Reported measurements

When KAl2OH(PO4)2(H2O)2 (at 589 nm, least principal value) is measured, the refractive index is 1.591.